Experiments find that NiF2(HF)5(H2O)6 (at 589 nm, along c, 298 K) has a refractive index of 1.408. Experiment gives MgF2 (film, coating material) a refractive index of 1.38. Experiments find that Y2O3 (film, visible) has a refractive index of 1.82. Experiment gives CaSO4 (CaSO4 III (soluble anhydrite), average over directions) a refractive index of 1.514. Experiment gives ZnGeP2 (I-42d, at 2000 nm, in the basal plane) a refractive index of 3.149. Experiment gives Al (film, at 578 nm, evaporated) a refractive index of 0.93. Experiment gives Cs2Cr2O7 (C2/c, at 589 nm, monoclinic crystal) a refractive index of 1.95. Experiments find that C (Fd-3m, at 589 nm, diamond, average over directions) has a refractive index of 2.42.